formula, source, resistivity [μΩ cm]
Be, measured, 4.1
"YBa2Cu3O6.9 (approximate, normal state, in the basal plane, 100 K)", measured, 60
"Be (total resistivity, 99.9+% pure, along c, 200 K)", measured, 1.48
"MoSi2 (film, co-sputtered film, 298 K)", measured, 100
"C6Li (stage 1, in the basal plane, 300 K)", measured, 3.97
"Sn (at normal temperature, along a)", measured, 10
NiAl3 (293 K), measured, 20
Co90Zr9Cr1 (film), measured, 95
Mn (298 K), measured, 147
"Hg (rhombohedral, along c, 85.6 K)", measured, 5.6
"Ho (hexagonal, 298 K)", measured, 81.4
"Al (conductivity, reference value at 0 C, 273 K)", measured, 2.55
"Nd (P63/mmc, dhcp)", measured, 64
"Bi (rhombohedral, 293 K)", measured, 116
"ReO3 (ReO3 type, 300 K)", measured, 10
"Cr (printed as conductivity, 298 K)", measured, 13
Pt (273 K), measured, 9.8
TiNi, measured, 80
"SrVO3 (film, perovskite, epitaxial on (100)LaAlO3, grown by PLD, 300 K)", measured, 19
"Pu (α, value at 300 K minus value at 4 K, 300 K)", measured, 138
"Y (P63/mmc, hcp, 298 K)", measured, 65
"Ni (ideal, residual resistivity subtracted, 295 K)", measured, 7.04
"Fe (99.9+% pure, 298 K)", measured, 9.71
"Fe0.311Ni0.689 (30 wt% Fe, 400 K)", measured, 27.4
Pt0.768Rh0.205Au0.027 (293 K), measured, 24
"Tl (residual resistivity subtracted, 80 K)", measured, 3.6
Al, measured, 2.788
"LaB4 (approximate, read from a figure, in the basal plane, 300 K)", measured, 17.5
"Rh (film, fcc, plated, 293 K)", measured, 5.1
W2C, measured, 75.7
"Pd (ccp, 273 K)", measured, 9.93
"Hg (rhombohedral, in the basal plane, 85.6 K)", measured, 7.4